As measured, C (diamond, reflectance, 295 K) is found to have a smallest direct gap of 7.02 eV.
GaP (F-43m, zincblende, 0 K) was studied experimentally, and its smallest direct gap equals 2.88 eV.
As measured, AlAs (at Gamma point, 0 K) is found to have a smallest direct gap of 3.13 eV.
As measured, AlAs (E0 critical point, 300 K) is found to have a smallest direct gap of 3.02 eV.
CdO (film, direct, at zone centre, from XES maximum and XAS onset, O K-edge XES and XAS) was studied experimentally, and its smallest direct gap equals 2.4 eV.
As measured, FeSi2 (Cmce, β, p-type, extrapolated to 0 K, optical absorption, 0 K) is found to have a smallest direct gap of 0.94 eV.
As measured, AlSb is found to have a smallest direct gap of 2.22 eV.
As2Se3 (optical absorption, 300 K) was studied experimentally, and its smallest direct gap equals 2.0 eV.